In the laboratory, MgAl2O4 (Fd-3m, spinel, natural) shows a density of 3.6 g/cm³.
In the laboratory, SrF2 shows a density of 4.28 g/cm³.
In the laboratory, Al2O3 (FP alumina fibre) shows a density of 3.95 g/cm³.
In the laboratory, RbAuCl2Br2 shows a density of 4.51 g/cm³.
According to lab measurements, Si3N4 (hexagonal, 293 K) has a density of 3.2 g/cm³.
In the laboratory, Na2SrBa2Al4F20 (bøgvadite) shows a density of 3.85 g/cm³.
According to lab measurements, RbAuBr4 has a density of 4.92 g/cm³.
In the laboratory, KH2AsO4 (I-42d, tetragonal) shows a density of 2.867 g/cm³.
In the laboratory, HfN (Fm-3m, rocksalt, 298 K) shows a density of 13.8 g/cm³.
In the laboratory, Pb4FeSn4Sb2S16 (cylindrite) shows a density of 5.41 g/cm³.
In the laboratory, VO shows a density of 5.5 g/cm³.
According to lab measurements, Ba(MnO4)2 (Fddd, orthorhombic) has a density of 3.78 g/cm³.
In the laboratory, Cu2S (specific gravity relative to water) shows a density of 5.5 g/cm³.
In the laboratory, Ca2Al2SiO7 (gehlenite) shows a density of 3.04 g/cm³.
In the laboratory, Cu3AsS4 (luzonite, specific gravity of mineral) shows a density of 4.4 g/cm³.
According to lab measurements, Ce3S4 (cubic, theoretical density) has a density of 5.68 g/cm³.